Laboratory data

[lab-measured] FeCl3(H2O)2: melting point = 73.5 °C
[lab-measured] PSCl3: melting point = -36.2 °C
[lab-measured] Mg2SiO4 (Pnma, forsterite, Cr4+-doped laser crystal): melting point = 1895 °C
[lab-measured] Cs2ZnSi3S8 (triclinic): melting point = 521 °C
[lab-measured] Fe: melting point = 1535 °C
[lab-measured] Na6Si8O19 (incongruent): melting point = 793 °C
[lab-measured] KCrCl3: melting point = 501 °C
[lab-measured] Si (diamond): melting point = 1410 °C
[lab-measured] WC (δ-WC, hexagonal): melting point = 2870 °C
[lab-measured] IrSb3 (Im-3, skutterudite, incongruent, peritectic temperature): melting point = 1141 °C
[lab-measured] Pd0.5Ag0.5: melting point = 1290 °C
[lab-measured] MgZn2 (congruent maximum at 15.7 wt% Mg): melting point = 590 °C